Laboratory data

formula, source, Pockels coefficient [pm/V]
"ZnTe (F-43m, at 3410 nm, zincblende, r41, unclamped)", measured, 4.2
"GaAs (at 1000 nm, r41)", measured, -1.44
"LiNbO3 (at 633 nm, r22, clamped (high frequency))", measured, 3.4
"Ba2NaNb5O15 (at 633 nm, orthorhombic mm2, r33, unclamped (low frequency))", measured, 48